{"formula": "Rb2(Pt(CN)4)(FHF)0.40 (I4/mcm, for Pt-Pt, along c)", "source": "experimental", "bond length [Å]": 2.798}
{"formula": "Fe (Im-3m, δ (bcc), high-temperature phase, for Fe-Fe)", "source": "experimental", "bond length [Å]": 2.538}
{"formula": "Cs2Re2Br8 (Pbca, Br(3) site, for Re-Br)", "source": "experimental", "bond length [Å]": 2.483}
{"formula": "Ne (fcc, for Ne-Ne, 20 K)", "source": "experimental", "bond length [Å]": 3.2}
{"formula": "MnTiO3 (R3c, LiNbO3 structure (MnTiO3 II), for Mn-O)", "source": "experimental", "bond length [Å]": 2.12}
{"formula": "SiS2 (low-pressure phase, tetrahedral metal coordination, for Si-S)", "source": "experimental", "bond length [Å]": 2.14}
{"formula": "Zn2Cu(AsO4)2 (P-1, stranskiite, square-planar Cu site, shorter distance, for Cu-O)", "source": "experimental", "bond length [Å]": 1.893}
{"formula": "SiO2 (coesite, mean over SiO4 tetrahedron, Si2 site, for Si-O)", "source": "experimental", "bond length [Å]": 1.612}
{"formula": "SiP2O7 (AI, mean of six Si-O in SiO6 octahedron, first Si site of symmetry 1, for Si-O)", "source": "experimental", "bond length [Å]": 1.75}
{"formula": "Au (for Au-Au)", "source": "experimental", "bond length [Å]": 2.882}
{"formula": "VO2 (P21/c, monoclinic, shortest of six V-O distances, for V-O)", "source": "experimental", "bond length [Å]": 1.765}
{"formula": "Pd20Sb7 (R-3, rhombohedral, shortest, for Pd-Sb)", "source": "experimental", "bond length [Å]": 2.6}
{"formula": "InAs (for In-As)", "source": "experimental", "bond length [Å]": 2.615}
{"formula": "RbMnCl3(H2O)2 (β, Cl(III) site, for Mn-Cl)", "source": "experimental", "bond length [Å]": 2.501}
{"formula": "Mn3(OH)4AsO4 (flinkite, Mn3+ site, octahedral, shortest bond, for Mn-O)", "source": "experimental", "bond length [Å]": 1.8}
{"formula": "Ti2S3 (R-3m, for Ti-S)", "source": "experimental", "bond length [Å]": 2.44}
{"formula": "SiO2 (for Si-O)", "source": "experimental", "bond length [Å]": 1.61}
{"formula": "V2O5 (shorter V-O_II bond, for V-O)", "source": "experimental", "bond length [Å]": 1.88}
{"formula": "Al2Be3Si6O18 (P6/mcc, beryl, for Al-O)", "source": "experimental", "bond length [Å]": 1.903}
{"formula": "Ba2FeMoO6 (I4/mmm, tetragonal double perovskite, equatorial O2, x4, for Mo-O, 290 K)", "source": "experimental", "bond length [Å]": 1.965}
{"formula": "Mg (P63/mmc, hcp, for Mg-Mg, 298 K)", "source": "experimental", "bond length [Å]": 3.21}
{"formula": "Mg2SiO4 (Pnma, forsterite, Mg1-O3, two bonds, for Mg-O)", "source": "experimental", "bond length [Å]": 2.145}
{"formula": "MgSe (Fm-3m, NaCl type (B1), for Mg-Se)", "source": "experimental", "bond length [Å]": 2.732}
{"formula": "Ag3SNO3 (P213, cubic, shorter of two Ag-S distances, for Ag-S)", "source": "experimental", "bond length [Å]": 2.41}
{"formula": "Yb2Fe3O7 (P63/mmc, Fe(2) site, double T layer, apical O(2), for Fe-O)", "source": "experimental", "bond length [Å]": 1.93}
{"formula": "CaBePO4F (herderite, shorter of two, for Ca-F)", "source": "experimental", "bond length [Å]": 2.58}
{"formula": "PdO (for Pd-O)", "source": "experimental", "bond length [Å]": 2.01}
{"formula": "Co78B22 (amorphous, for Co-Co, 298 K)", "source": "experimental", "bond length [Å]": 2.57}
{"formula": "LaPt4Ge12 (Im-3, filled skutterudite, for La-Ge)", "source": "experimental", "bond length [Å]": 3.329}
{"formula": "TlGaSe2 (I4/mcm, TlSe type, high-pressure form II, for Ga-Se)", "source": "experimental", "bond length [Å]": 2.4}
{"formula": "NaHSO4 (α, disordered-H tetrahedra, O half donor and half acceptor, for S-O)", "source": "experimental", "bond length [Å]": 1.496}
{"formula": "NH4Cl (Pm-3m, CsCl type, ammonium centre to Cl, 8-coordination, phase below 184 C, for NH4-Cl)", "source": "experimental", "bond length [Å]": 3.35}